## MnP (low-temperature saturation value)
Experimental results
saturation moment per atom: 0.6 μB